Laboratory data

According to lab measurements, Fe (at 548 nm) has a reflectance of 50 %.
In the laboratory, Te (red light, polished section) shows a reflectance of 55 %.
In the laboratory, Fe3O4 (visible light) shows a reflectance of 21 %.
In the laboratory, V (at 579 nm, computed from measured optical constants) shows a reflectance of 58 %.
According to lab measurements, Cd (at 589 nm) has a reflectance of 85 %.
According to lab measurements, Fe (at 476.8 nm) has a reflectance of 57.6 %.
In the laboratory, Cu12As4S13 (at 589 nm, tennantite) shows a reflectance of 29.8 %.
According to lab measurements, KBr (at 94000 nm, residual-ray band) has a reflectance of 56.3 %.
In the laboratory, PtS (cooperite, natural mineral, in air) shows a reflectance of 39 %.
In the laboratory, LiF (at 1550 nm) shows a reflectance of 3 %.
In the laboratory, Cu (at 546 nm, native copper) shows a reflectance of 60.7 %.
In the laboratory, Ni (at 300 nm, polished, 293 K) shows a reflectance of 44 %.
In the laboratory, Cu3SbS4 (I-42m, at 400 nm, famatinite, R1, polished section) shows a reflectance of 24.4 %.
According to lab measurements, CdS (P63mc, at 700 nm, greenockite, polished section) has a reflectance of 17.5 %.
In the laboratory, Bi4Se2S (R-3m, at 640 nm, laitakarite, R2, higher of two polarised values) shows a reflectance of 51.7 %.
According to lab measurements, Bi2S3 (at 1000 nm, bismuthinite, natural mineral, unpolarised, mean of many measurements) has a reflectance of 35.6 %.
In the laboratory, Ag (film, at 650 nm, chemically deposited, normal incidence) shows a reflectance of 94.7 %.
In the laboratory, W (at 579 nm) shows a reflectance of 49 %.
According to lab measurements, Ag2S (P21/c, at 625 nm, acanthite, in air, unpolarised, mean over natural polished samples) has a reflectance of 26.9 %.
In the laboratory, Ta (at 600 nm, polished surface, 293 K) shows a reflectance of 45 %.
In the laboratory, Fe (at 1000 nm) shows a reflectance of 69 %.
According to lab measurements, Ni (at 10600 nm) has a reflectance of 98 %.
In the laboratory, CoSbS (Pbca, at 580 nm, paracostibite, R1, natural mineral) shows a reflectance of 49.2 %.
According to lab measurements, Pb5Sb4S11 (at 540 nm, boulangerite, minimum) has a reflectance of 38 %.